Laboratory data

formula	Curie-Weiss temperature (measured) [K]
Cu0.943Mn0.057 (5 wt% Mn, from ratio of Curie constants, 293 to 533 K)	47
La0.8Ca0.2MnO3 (Curie-Weiss fit at 1610 Oe)	171
FeBr2	6
Pr0.73Fe4Sb12 (skutterudite, Curie-Weiss behaviour above 50 K, approximate)	0.5
Cr2S3 (trigonal, fitted over 210-1100 K)	-525
GdFe4Al8 (I4/mmm, ThMn12 type)	-151
La0.5Bi0.5Mn0.5Fe0.5O3 (Pnma, polycrystal, orthorhombic perovskite, Curie-Weiss behaviour linear above 250 K)	51
GdC82 (powder, endohedral metallofullerene Gd@C82)	-0.65
Na5Fe3F14 (chiolite type)	-95
MnGeO3 (high-pressure phase)	-245
RbMnCl3	-210
TbPdSn (Pnma, TiNiSi type)	-16
TbCu2Si2	-12
Pb0.936Gd0.064Te (Fm-3m, NaCl structure, n-type, Curie-Weiss fit over 20-200 K)	-2.6
UCd11 (from high-temperature susceptibility)	-23
PuFe2 (Fd-3m, cubic Laves phase (MgCu2 type))	599
Tm2O2SO4 (powder)	-3.8
DyBe13	1
Sc7Cl12C	-36
TbN (Fm-3m, NaCl type)	43
Y2BaCuO5 (green phase)	-35
CuMn2O4	-284
Fe2Zr (Fd-3m, C15)	643
Ti0.240Co0.242Ga0.518	20
YbFe4Sb12 (Im-3, polycrystal, filled skutterudite, fit above 100 K)	40
TbN	34
TmAs	-2
Dy2TiMnO7 (Fd-3m, pyrochlore)	10.3
Fe2P	478
NpBe13 (Fm-3c, polycrystal, NaZn13 type, Curie-Weiss fit above 70 K)	-42
Pr0.75Na0.25Mn0.9Fe0.1O3 (polycrystal, 1/chi extrapolated to zero, in 1 T field)	106
HoAlO3 (powder, Curie-Weiss fit below 350 K)	-4